Experimental results

By experiment, one obtains for (NH4)3F(MoO(O2)F4) (Pbca, terminal oxo oxygen, shortest Mo-O, for Mo-O) a bond length of 1.67 Å.
By experiment, one obtains for NaNH4SeO4(H2O)2 (II, Na(II)-O11, for Na-O, 148 K) a bond length of 2.41 Å.
By experiment, one obtains for UAl8Cu4 (I4/mmm, CeMn4Al8 type, for Cu-Cu) a bond length of 2.552 Å.
Measurements on NaCa2Al5Si5O20(H2O)6 (Pnna, thomsonite, mean over tetrahedron, Al1 site, for Al-O) yield a bond length of 1.741 Å.
Measurements on FeP (Pnma, MnP type, for Fe-P) yield a bond length of 2.31 Å.
Measurements on Pd (fcc, for Pd-Pd) yield a bond length of 2.751 Å.
Measurements on Zn (for Zn-Zn) yield a bond length of 2.659 Å.
By experiment, one obtains for PBr7 (shorter bond of Br3- anion in PBr4+ Br3-, for Br-Br) a bond length of 2.39 Å.
By experiment, one obtains for FeSi2 (P4/mmm, α, for Si-Si) a bond length of 2.371 Å.
By experiment, one obtains for In (I4/mmm, A6, for In-In) a bond length of 3.24 Å.
Measurements on K2OsO2Cl4 (for Os-Cl) yield a bond length of 2.38 Å.
Measurements on Cu (fcc, for Cu-Cu) yield a bond length of 2.557 Å.
Measurements on UO2Te3O7 (shortest Te-O distance, for Te-O) yield a bond length of 1.78 Å.
By experiment, one obtains for Fe0.5Ni0.5Sb2 (Pnnm, marcasite/loellingite type, four of the six cation-anion bonds, for (Fe,Ni)-Sb, 298 K) a bond length of 2.568 Å.
By experiment, one obtains for Li2SO4(H2O) (water-sulphate hydrogen bond, for O-H) a bond length of 0.97 Å.
By experiment, one obtains for CoSO4(H2O)6 (mean of six in MeO6 octahedron, for Co-O) a bond length of 2.11 Å.